Measured properties

formula	optical gap (measured) [eV]
BiSI (E parallel to c, along c)	1.6
V2O5 (light polarised E||c, along c)	2.2
In2O3 (film, direct-transition extrapolation, thin film annealed at 150 C, optical absorption)	3.5
ZnO (film, after annealing)	3.3
Si (amorphous, film, hydrogenated (a-Si1-xGex:H), glow discharge)	1.8
WO3 (amorphous, film, CVD film, indirect-type (αE)^1/2 extrapolation, approximate, Tauc plot, 298 K)	3.1
CaTaO2N (perovskite, diffuse reflectance)	2.6
As32S34Se34 (amorphous, film, Tauc gap, light-exposed, 126 nm thick, Tauc plot)	2.0